Task: give the experimental result for AlAs (cubic, 298 K).
Answer: band gap 2.16 eV

Task: give the experimental result for BaCdGeS4 (orthorhombic).
Answer: band gap 2.58 eV

Task: give the experimental result for CuCl (F-43m, zincblende).
Answer: band gap 3.4 eV

Task: give the experimental result for Cs2SnAs2Se9 (monoclinic).
Answer: band gap 1.45 eV

Q: What band gap has been measured for SnS (herzenbergite)?
A: 1.01 eV.

Q: What band gap has been measured for BiOCl?
A: 3.19 eV.

Q: What band gap has been measured for SiO2 (amorphous, fused silica)?
A: 8.3 eV.

Q: What band gap has been measured for Ce2S3 (I-43d, Th3P4 type)?
A: 2.24 eV.

Q: What band gap has been measured for Cu3SmS3 (monoclinic, conductivity)?
A: 1.81 eV.

Q: What band gap has been measured for B (α, direct)?
A: 2.0 eV.

Task: give the experimental result for SiC (P63mc, 6H, indirect, exciton energy gap, free-exciton binding energy not added, low temperature, optical absorption and luminescence).
Answer: band gap 3.02 eV

Task: give the experimental result for Ge30.6P15.4Se8 (298 K).
Answer: band gap 0.41 eV